Band gap
- SrS: 4.1 eV
- BaSnS2: 2.4 eV
- Eu3S4: 1.7 eV
- Pb5Sb8S17: 1.5 eV
- LaOCuS: 3.1 eV
- Pb4(BO3)2SO4: 3.65 eV